Values from experiment

[experimental] BaPtCl4(H2O)3: density = 2.9 g/cm³
[experimental] Fe(OH)2 (P-3m1, C6 type): density = 3.4 g/cm³
[experimental] Bi2Te2S (R-3m, tetradymite): density = 7.3 g/cm³
[experimental] Xe (solid, solid, cryogenic): density = 3.8 g/cm³
[experimental] Ru (cph, 293 K): density = 12 g/cm³
[experimental] KAlSiO4 (kaliophilite, hexagonal): density = 2.5 g/cm³
[experimental] SiO2 (P6222, high quartz, high-temperature phase): density = 2.5 g/cm³
[experimental] Mn (Im-3m, δ, body-centered cubic, 1416 K): density = 6.3 g/cm³
[experimental] IrSbS (P213, tolovkite): density = 10 g/cm³
[experimental] K (printed as specific gravity): density = 0.86 g/cm³
[experimental] SrB6O9(OH)2(H2O)3 (P21/c, tunellite): density = 2.4 g/cm³
[experimental] B2O3 (dense high-pressure form with BO4 tetrahedra): density = 3.1 g/cm³
[experimental] MgNb2O6 (Pbcn, columbite): density = 5 g/cm³
[experimental] K2.4Ga2.4Si1.6S8 (tetragonal, X-ray density): density = 2.6 g/cm³
[experimental] FeSiO3 (ferrosilite): density = 3.9 g/cm³
[experimental] Nd3Br(SiS4)2 (calculated from the X-ray cell): density = 4.3 g/cm³